Reported measurements

[measured] Si (200 to 350 K): temperature slope of the gap = -0.24 meV/K
[measured] InSb (300 K): temperature slope of the gap = -0.26 meV/K
[measured] Mg3As2 (cubic): temperature slope of the gap = -0.9 meV/K
[measured] Si (linear empirical relation): temperature slope of the gap = -0.28 meV/K